Measured properties

compound & method & density [g/cm³] \\
\hline
Ho2(SO4)3 (sample not very pure, 296 K) & experiment & 3.8 \\